Values from experiment

[lab-measured] F2 (solid): melting point = 53.38 K
[lab-measured] Tb2O3 (X-type cubic, recommended value): melting point = 2683 K